Values from experiment

Researchers measured SrCoO3 (Pm-3m, cubic perovskite) and found that its unit cell is a = 3.83 Å. When Ge7SnSb2Te7Se4 (cubic) is measured, the unit cell is a = 5.95 Å.